Reported measurements

Experiments find that ErBa2Cu3O7 (for Er) has an effective paramagnetic moment of 9.4 μB.